In the laboratory, PbNb4O11 (at 1064.2 nm, along c, 298 K) shows a refractive index of 2.3.
According to lab measurements, MgO (electronic long-wavelength limit, extrapolated from dispersion) has a refractive index of 1.7.